## BaB2O4 (at 266 nm, β, along c, 293 K)
Measured results
refractive index: 1.6

## SmCl3(H2O)6 (at 589 nm, middle principal value)
Measured results
refractive index: 1.6

## KAg(CN)2 (at 589 nm, middle principal value)
Measured results
refractive index: 1.5

## Al (film, at 950 nm, evaporated on glass, annealed or aged)
Measured results
refractive index: 1.8

## AlBeSiO4(OH) (P21/c, at 589 nm, euclase, greatest principal value)
Measured results
refractive index: 1.7

## Sm2(SO4)3(H2O)8 (at 589 nm, monoclinic, least principal value)
Measured results
refractive index: 1.5

## Gd2(MoO4)3 (at 1064 nm, middle principal value)
Measured results
refractive index: 1.8

## NaCa2Si5Al5O20(H2O)6 (at 589 nm, middle principal value)
Measured results
refractive index: 1.5

## Fe(UO2)2(PO4)2(H2O)8 (at 589 nm, bassetite, middle principal value)
Measured results
refractive index: 1.6

## GaSb (zincblende)
Measured results
refractive index: 3.7

## HfO2 (film, at 400 nm, sol-gel dip coating, crystalline)
Measured results
refractive index: 2

## C (Fd-3m, at 10600 nm, diamond, 298 K)
Measured results
refractive index: 2.4

## Na3CeSi6O15(H2O)6 (at 589 nm, sazhinite, middle principal value)
Measured results
refractive index: 1.5

## H2MnAl(PO4)2(OH)(H2O)6 (at 589 nm, sinkankasite, least principal value)
Measured results
refractive index: 1.5

## MgF2 (at 1000 nm)
Measured results
refractive index: 1.4

## CaAl2Si7O18(H2O)7 (at 589 nm, stilbite, single value for anisotropic crystal)
Measured results
refractive index: 1.5